{"formula": "FeS (P-62c, troilite, relative to room-temperature α-Fe; natural troilite in L6 chondrite, for Fe, 298 K)", "source": "lab-measured", "isomer shift [mm/s]": 0.661}
{"formula": "Co0.5Zn0.5Fe2O4 (Fd-3m, spinel, against metallic iron, tetrahedral A site, for Fe, 298 K)", "source": "lab-measured", "isomer shift [mm/s]": 0.163}
{"formula": "RuO2 (relative to Ru metal, for Ru)", "source": "lab-measured", "isomer shift [mm/s]": -0.23}
{"formula": "YBa2Cu2.955Fe0.045O7 (orthorhombic, site B, relative to Fe metal at 300 K, oxygen content nominally 7, for Fe)", "source": "lab-measured", "isomer shift [mm/s]": 0.2}
{"formula": "LiSn (relative to BaSnO3, 1a site, for Sn, 298 K)", "source": "lab-measured", "isomer shift [mm/s]": 2.41}
{"formula": "Cs2(AuBr2)(AuI4) (powder, Au(I) site; reference stated as -1.276 mm/s shift relative to alpha-Fe, for Au, 16 K)", "source": "lab-measured", "isomer shift [mm/s]": 0.92}
{"formula": "Fe0.849P0.151 (amorphous, film, relative to alpha-iron, average, pulse-plated, 9.0 wt% P, for Fe, 300 K)", "source": "lab-measured", "isomer shift [mm/s]": 0.23}
{"formula": "Na3SbS4(H2O)9 (relative to 121Sb in BaSnO3, for Sb, 80 K)", "source": "lab-measured", "isomer shift [mm/s]": -5.7}
{"formula": "SbSBr (relative to CaSnO3, for Sb, 77 K)", "source": "lab-measured", "isomer shift [mm/s]": -14.6}
{"formula": "GeFe2O4 (Fd-3m, normal spinel, relative to sodium nitroprusside, Fe2+ on B sites, for Fe)", "source": "lab-measured", "isomer shift [mm/s]": 1.38}
{"formula": "K2PtBr6 (relative to platinum metal, for Pt, 4.2 K)", "source": "lab-measured", "isomer shift [mm/s]": -0.02}
{"formula": "UOTe (against Cu(I) source at 80 K, for Te, 180 K)", "source": "lab-measured", "isomer shift [mm/s]": 0.47}